Values from experiment

formula	formation enthalpy (experimental) [kJ/mol]
CaO	-635
Ca3Si2O7 (rankinite, 298 K)	-3940
Tl2CrO4 (orthorhombic, 298 K)	-957
K2WO4 (monoclinic)	-1580
NaCl	-410
AgO (P21/c, monoclinic, 298 K)	-13
CaMgSi2O6 (diopside, 298 K)	-3210
Bi2S3	-143
InCl (298 K)	-186
Co3O4 (298 K)	-881
SnS (298 K)	-108
Mo5Si3	-280
Pr(HSeO3)3(H2O)2 (powder, 298 K)	-2820
Ca(NO3)2(H2O)3 (298 K)	-1830
AuZn (298 K)	-46
LiF (298 K)	-616